Measured properties

Sm2O3 by measurement -> melting point 2325 °C
Ti3Sn by measurement -> melting point 1663 °C
CsBa2I5 (P21/c, monoclinic) by measurement -> melting point 610 °C
CaC2 (IV) by measurement -> melting point 2300 °C
Cd3Sb2 (metastable phase, maximum of metastable liquidus) by measurement -> melting point 420 °C
Ag55Hg45 (incongruent) by measurement -> melting point 276 °C
LaCrO3 (perovskite) by measurement -> melting point 2490 °C
Cs3O (hexagonal) by measurement -> melting point 165 °C
Pt by measurement -> melting point 1750 °C
SrSO4 (orthorhombic) by measurement -> melting point 1605 °C
H2O (ice, air-saturated water, 760 Torr) by measurement -> melting point 0 °C
Ni3Al (γ' (ordered fcc), incongruent, peritectic) by measurement -> melting point 1395 °C
PuOs2 by measurement -> melting point 1500 °C
PtAl2 (Fm-3m, CaF2 type) by measurement -> melting point 1414 °C
Al6Si2O13 (mullite, incongruent) by measurement -> melting point 1890 °C
LiF by measurement -> melting point 854 °C
SrZrO3 by measurement -> melting point 2708 °C
CsTaCl6 by measurement -> melting point 548 °C
SnCl2(H2O)2 by measurement -> melting point 37.7 °C
S (monoclinic, to equilibrium liquid mixture) by measurement -> melting point 114.5 °C
Ba(OH)2(H2O)8 (melts in its water of crystallization) by measurement -> melting point 77.9 °C
YLiF4 (I41/a, tetragonal) by measurement -> melting point 825 °C
CsAlI4 by measurement -> melting point 260 °C
SbI3 (trigonal) by measurement -> melting point 170.8 °C